Values from experiment

Experiment gives AlP (F-43m, zincblende, indirect, X valley, 300 K) a band gap of 2.45 eV. Experiment gives ZnO (hexagonal, direct, 300 K) a band gap of 3.2 eV. Experiments find that InSb (F-43m, zincblende) has a band gap of 0.24 eV. Experiment gives CuInSe2 (film, Cu:In:Se 23.33:25.46:51.21) a band gap of 0.98 eV. Experiments find that Ag2Te has a band gap of 0.01 eV. Experiment gives OsSi (approximate, from intrinsic conduction, high-temperature resistivity) a band gap of 0.34 eV. Experiment gives Si (phosphorus-doped, 293 K) a band gap of 1.11 eV. Experiments find that K2.5Sb8.5Se14 has a band gap of 0.82 eV. Experiments find that SiC (P63mc, 6H, conduction band minimum labelled X, 2 K) has a band gap of 3.02 eV. Experiment gives AlAs (F-43m, zincblende, indirect, X valley) a band gap of 2.23 eV. Experiment gives CaF2 (Fm-3m, fluorite) a band gap of 12.0 eV. Experiment gives GaSb (F-43m, zinc blende, direct) a band gap of 0.81 eV. Experiments find that Si (amorphous, approximate) has a band gap of 1.7 eV. Experiment gives VO2 (insulating phase, below metal-insulator transition) a band gap of 0.6 eV. Experiment gives C (Fd-3m, diamond, bulk, approximate) a band gap of 5.5 eV. Experiments find that ZnTe (298 K) has a band gap of 2.27 eV. Experiment gives GaP (indirect, X minimum, 298 K) a band gap of 2.27 eV. Experiment gives Ag8GeS6 (photocurrent quantum yield spectra) a band gap of 1.39 eV. Experiment gives NaNbO3 a band gap of 3.08 eV. Experiments find that GaP (indirect, 300 K) has a band gap of 2.27 eV. Experiments find that C (diamond, extrapolated to 0 K, 0 K) has a band gap of 5.48 eV. Experiment gives InP (300 K) a band gap of 1.35 eV. Experiment gives ZnO (P63mc, wurtzite, direct, centre of gravity of split valence bands) a band gap of 3.4 eV. Experiment gives SnO2 (at about 800 C, 1073 K) a band gap of 3.3 eV.